formula, source, unit cell
"(SnS)1.20TiS2 (SnS (Q) subcell of misfit layer compound, triclinic)", measured, "a = 5.833 Å, b = 5.683 Å, c = 11.68 Å"
MgLiAs (ordered antifluorite type), measured, a = 6.21 Å